Si0.92Ge0.08 (film, p-type, acceptors 2.75e19 cm-3, strained on Si, MBE, in-plane, drift, 300 K) | experimental | hole mobility 45 cm²/(V s)